By experiment, one obtains for Pd77.5Cu6Si16.5 (amorphous, 298 K) a Young's modulus of 92.9 GPa.